Experimental results

## CaWO4 (I41/a, scheelite, 298 K)
Measured results
elastic constant C16: -17 GPa

## CaMoO4 (tetragonal, 298 K)
Measured results
elastic constant C16: 13.4 GPa